[experimental] Li2SO4(H2O) (Y-cut, thickness expansion): piezoelectric coefficient d22 = 16 pC/N
[experimental] LiTaO3: piezoelectric coefficient d22 = 8.3 pC/N
[experimental] Li2SO4(H2O) (Y-cut, thickness mode): piezoelectric coefficient d22 = 16 pC/N
[experimental] LiNbO3 (sign convention uncertain): piezoelectric coefficient d22 = 21 pC/N
[experimental] LiNbO3 (adiabatic, about 10 kHz, 293 K): piezoelectric coefficient d22 = 21 pC/N
[experimental] Pb(Mg0.24Nb0.48Ti0.28)O3 (perovskite, 3m, [111]-poled, single-domain, 298 K): piezoelectric coefficient d22 = -312 pC/N